For yttrium iron garnet (Y3Fe5O12), the band gap is approximately 2.8 eV. YCo3B2 has a band gap of 0 eV. It is a metal.